- UO3(H2O)2 (298 K): formation enthalpy (measured) -446.2 kcal/mol